Reported measurements

As measured, Pb3(PS4)Br3 (monoclinic) is found to have a monoclinic angle β of 111.02 °.
As measured, MgCl2(H2O)6 (bischofite) is found to have a monoclinic angle β of 93.73 °.
IrB1.5 (monoclinic, approximate composition) was studied experimentally, and its monoclinic angle β equals 91 °.
Nb3Se5Cl7 (monoclinic) was studied experimentally, and its monoclinic angle β equals 106.27 °.
As measured, Ni(PO3)2 is found to have a monoclinic angle β of 108.26 °.
As measured, B2S3 (monoclinic) is found to have a monoclinic angle β of 96.23 °.
CoSO4(H2O)6 was studied experimentally, and its monoclinic angle β equals 98.37 °.
As measured, Ag3P11 (monoclinic) is found to have a monoclinic angle β of 118.84 °.
As measured, S (β) is found to have a monoclinic angle β of 96.73 °.
As measured, Pb14As3.78Sb2.22S23 (jordanite, monoclinic) is found to have a monoclinic angle β of 117.94 °.
Ca2(HSeO3)2(Se2O5) was studied experimentally, and its monoclinic angle β equals 117.96 °.
As measured, Mg3(AsO4)2(H2O)8 (hörnesite, monoclinic) is found to have a monoclinic angle β of 101.73 °.
TaFeTe4 (α, before annealing) was studied experimentally, and its monoclinic angle β equals 111.2 °.
Li2WTeO6 was studied experimentally, and its monoclinic angle β equals 94.251 °.
Cs0.25MoO3 (x approximately 0.25) was studied experimentally, and its monoclinic angle β equals 96.5 °.
(XeF2)(XeF4) was studied experimentally, and its monoclinic angle β equals 92.67 °.
K3(H3O)(UO2)4(SeO4)6(H2O)9 was studied experimentally, and its monoclinic angle β equals 109.19 °.
As measured, K2GaAs2 (monoclinic) is found to have a monoclinic angle β of 110.2 °.
TmP5O14 (type II) was studied experimentally, and its monoclinic angle β equals 91.26 °.
As measured, Li2SiF6(H2O)2 (monoclinic) is found to have a monoclinic angle β of 118 °.
As measured, OsSbS (arsenopyrite type, 298 K) is found to have a monoclinic angle β of 111.7 °.
As measured, ZnSO4(H2O) (gunningite) is found to have a monoclinic angle β of 118.2 °.
As measured, (Pt(NH3)4)3(Fe(CN)6)2(H2O)9 is found to have a monoclinic angle β of 100.52 °.
As measured, Cs2(UO2)7(SeO4)2(SeO3)2(OH)4O2(H2O)5 is found to have a monoclinic angle β of 91.171 °.
As measured, Mg2(UO2)(CO3)3(H2O)18 (bayleyite, synthetic) is found to have a monoclinic angle β of 92.9 °.
As measured, Fe0.5Mn0.5WO4 (wolframite) is found to have a monoclinic angle β of 90.57 °.
As measured, TiO2 (TiO2-B (monoclinic)) is found to have a monoclinic angle β of 107.2 °.
As measured, La3Cu2VO9 (monoclinic supercell) is found to have a monoclinic angle β of 106.1 °.
As measured, Cs2Mg(MoO4)2(H2O)4 is found to have a monoclinic angle β of 122.28 °.
NiK2(PO3)4 was studied experimentally, and its monoclinic angle β equals 103.1 °.
La32.66Mn11S60 (monoclinic) was studied experimentally, and its monoclinic angle β equals 102.58 °.
As measured, NaCr(SiO3)2 (ureyite (pyroxene)) is found to have a monoclinic angle β of 107.6 °.